According to lab measurements, Mn (α, cubic) has a linear thermal expansion coefficient of 22 10⁻⁶/K.